As measured, LiF (cubic) is found to have a melting point of 847 °C.